Laboratory data

- Si0.25Ge0.75 (2.9e+16 carriers per cm³): electron mobility (experimental) 370 cm²/(V s)
- GaN (film, 3.7e+17 carriers per cm³, n-type, Si-doped, OMVPE on 6H-SiC, carriers = donor concentration): electron mobility (experimental) 411 cm²/(V s)
- GaAs (2e+18 carriers per cm³, heavily doped, about 2e18 per cm3): electron mobility (experimental) 2200 cm²/(V s)
- GaAs (3.1e+07 carriers per cm³, semi-insulating, LEC-grown wafer, Hall): electron mobility (experimental) 7150 cm²/(V s)
- C (Fd-3m, diamond, lightly doped, 300 K): electron mobility (experimental) 2000 cm²/(V s)
- GaSb (F-43m, zinc blende, intrinsic or lightly doped, 300 K): electron mobility (experimental) 5000 cm²/(V s)
- ZnO (film, 4.4e+19 carriers per cm³, n-type, hydrogen-doped, RF sputtered film, Hall): electron mobility (experimental) 47 cm²/(V s)
- GaAs (6.7e+06 carriers per cm³, undoped semi-insulating, LP-LEC grown, 300 K): electron mobility (experimental) 5700 cm²/(V s)
- GaAs (film, 1e+13 carriers per cm³, n-type, unintentionally doped epilayer, 300 K): electron mobility (experimental) 9000 cm²/(V s)
- Mg2Si (8e+16 carriers per cm³, n-type, undoped, Hall, 300 K): electron mobility (experimental) 406 cm²/(V s)
- Sb2Se3 (orthorhombic, 300 K): electron mobility (experimental) 15 cm²/(V s)
- In2O3 (film, Sn-doped (ITO), laser-irradiated, deposited at room temperature, Hall): electron mobility (experimental) 40 cm²/(V s)
- ZnO (film, 6e+17 carriers per cm³, n-type epitaxial layer on 4H-SiC): electron mobility (experimental) 55 cm²/(V s)
- InP (film, 5.5e+19 carriers per cm³, Se-doped n-type LPE layer, Hall, 300 K): electron mobility (experimental) 600 cm²/(V s)
- SnO2 (film, 3.1e+20 carriers per cm³, Sb-doped, 500 nm film on Pyrex glass, Hall): electron mobility (experimental) 6 cm²/(V s)
- Ga2O3 (film, 1.3e+20 carriers per cm³, β, Si-doped, homoepitaxial PLD film on (010) substrate, Hall): electron mobility (experimental) 31.2 cm²/(V s)
- Al0.5Ga0.5As (n-type, approximate value): electron mobility (experimental) 200 cm²/(V s)
- In0.54Ga0.46As (2.4e+16 carriers per cm³, n-type, undoped, 77 K): electron mobility (experimental) 13620 cm²/(V s)
- ZnO (film, highly Al-doped, sputtered, highest value): electron mobility (experimental) 22 cm²/(V s)
- InSb (largest measured, nearly pure, 300 K): electron mobility (experimental) 78000 cm²/(V s)
- Ge (Fd-3m, diamond, lattice mobility, 300 K): electron mobility (experimental) 3900 cm²/(V s)
- GaP0.8As0.2 (1.3e+18 carriers per cm³, Te and Zn doped, 300 K): electron mobility (experimental) 60 cm²/(V s)
- Ge (Fd-3m, diamond, 298 K): electron mobility (experimental) 3800 cm²/(V s)
- InP (film, 8e+14 carriers per cm³, nominally undoped, atmospheric pressure MOCVD, Hall, 77 K): electron mobility (experimental) 90000 cm²/(V s)
- CdTe (purest available material, drift, 300 K): electron mobility (experimental) 1050 cm²/(V s)
- SiC (P63mc, 1e+17 carriers per cm³, 6H, n-type): electron mobility (experimental) 250 cm²/(V s)
- ZnO (P63mc, wurtzite, high impurity density, 298 K): electron mobility (experimental) 100 cm²/(V s)
- GaAs (film, 4.7e+15 carriers per cm³, n-type, unintentionally doped, (111) epitaxial 23 um film on Czochralski spinel, Hall): electron mobility (experimental) 4200 cm²/(V s)
- ZnO (film, 3.5e+19 carriers per cm³, wurtzite, n-type, MOCVD film on sapphire): electron mobility (experimental) 13.21 cm²/(V s)
- Fe0.999Ir0.001Si2 (Cmce, polycrystal, 2.5e+19 carriers per cm³, β, n-type, sintered, about 95% dense, Hall, 300 K): electron mobility (experimental) 0.19 cm²/(V s)
- AlSb (F-43m, zincblende, 300 K): electron mobility (experimental) 180 cm²/(V s)
- In0.53Ga0.47As (pure material, phonon-limited, 300 K): electron mobility (experimental) 11000 cm²/(V s)